formula & method & resistivity [μΩ cm] \\
\hline
Fe (residual resistivity subtracted, 80 K) & experiment & 0.64 \\
Ag (electrical conductivity, 293 K) & experiment & 1.6 \\
Pt0.677Rh0.241Ru0.082 (Pt-15 wt% Rh-5 wt% Ru, 293 K) & experiment & 31 \\
TiB2 (1.5 cm long crystal, 16.5 and 90 deg to growth axis, 298 K) & experiment & 6.7 \\
Cd (hcp) & experiment & 6.8 \\
Tb (under normal conditions) & experiment & 115 \\
Ag (225 K) & experiment & 1.16 \\
Fe (ingot iron) & experiment & 9 \\
Pb (polycrystal, 500 K) & experiment & 38.3 \\
Cs (273 K) & experiment & 18.7 \\
Rb (293.15 K) & experiment & 12.84 \\
WC (P-6m2, WC type) & experiment & 19.2 \\